Experiments find that H2O (ice, 253 K) has a thermal conductivity of 2.43 W/(m K). Experiments find that SiO2 (quartz, along c, 573 K) has a thermal conductivity of 5.02 W/(m K). Experiment gives Li (mean over 0-100 C, 273 to 373 K) a thermal conductivity of 76.1 W/(m K). Experiments find that K (298 K) has a thermal conductivity of 97.2 W/(m K). Experiment gives (Nd0.2Sm0.2Eu0.2Y0.2Yb0.2)4Al2O9 (298 K) a thermal conductivity of 1.5 W/(m K). Experiment gives TiO2 (rutile, in the basal plane, 298 K) a thermal conductivity of 9.3 W/(m K). Experiments find that Al2O3 (1473 K) has a thermal conductivity of 5.27 W/(m K). Experiments find that Y2SiO5 has a thermal conductivity of 4.5 W/(m K).